Laboratory data

## YbRu2Ge2 (I4/mmm, CeAl2Ga2 type)
Lab-measured results
unit cell: a = 4.2 Å, c = 9.76 Å